Values from experiment

Researchers measured Mn0.5NbS2 (hexagonal) and found that its unit cell is c = 12.71 Å.
Researchers measured LiRb(PO3)2 and found that its unit cell is a = 19.362 Å, b = 19.025 Å, c = 13.231 Å.
Researchers measured RbClO4 (cubic, H0_5 type, 583 K) and found that its unit cell is a = 7.7 Å.
Researchers measured Cu2ZnSnS4 (stoichiometric) and found that its unit cell is a = 5.434 Å, c = 10.856 Å.
Researchers measured FeNbO4 (P42/mnm, C4 (rutile) type) and found that its unit cell is a = 4.69 Å, c = 3.06 Å.
When ZnAl2O4 (Fd-3m, spinel) is measured, the unit cell is a = 8.06 Å.
When Li0.2Co0.8O is measured, the unit cell is a = 8.349 Å.
When Ag2MnSnS4 (orthorhombic) is measured, the unit cell is b = 6.964 Å.
When Ce (Fm-3m, α, fcc, low-temperature phase, below -177 C) is measured, the unit cell is a = 4.85 Å.
When Zn2TiO4 (Fd-3m, face-centered cubic) is measured, the unit cell is a = 8.46 Å.
Researchers measured CaB3O3(OH)5(H2O) (meyerhofferite) and found that its unit cell is a = 6.63 Å, b = 8.35 Å, c = 6.46 Å.
When Ca5(PO4)3F (P63/m, fluorapatite) is measured, the unit cell is a = 9.364 Å.
Researchers measured Sr2CuO2I2 (I4/mmm, K2NiF4 type) and found that its unit cell is a = 4.03 Å.
Researchers measured TaSe2 (R3m, 6R) and found that its unit cell is c = 37.9 Å.
Researchers measured Tb2Co7B3 (P6/mmm, 298 K) and found that its unit cell is c = 12.846 Å.
Researchers measured V2AlC (MAX phase) and found that its unit cell is a = 2.91 Å, c = 13.19 Å.